Experimental results

## ZnSe (F-43m, zincblende)
Measured results
exciton binding energy: 20 meV

## Cu2O (yellow exciton series)
Measured results
exciton binding energy: 150 meV

## ZnO
Measured results
exciton binding energy: 64 meV

## GaP (indirect exciton, below 4.2 K)
Measured results
exciton binding energy: 20 meV